Al (polycrystal, cast block, average over directions) | experimental | shear modulus 25.28 GPa
ZnO (polycrystal, hexagonal, polycrystal average from single-crystal data, 293 K) | experimental | shear modulus 45 GPa
Au (Fm-3m, polycrystal, fcc, 298 K) | experimental | shear modulus 27.1 GPa
SiC (298 K) | experimental | shear modulus 168 GPa
Ca | experimental | shear modulus 8.8 GPa
(Mg0.91Fe0.09)2SiO4 (Fd-3m, ringwoodite, 298 K) | experimental | shear modulus 120 GPa
Cd (288 K) | experimental | shear modulus 23.1 GPa
Ni (polycrystal, 298 K) | experimental | shear modulus 82 GPa